Experiments find that Sb3O4Cl7 has a melting point of 97.5 °C.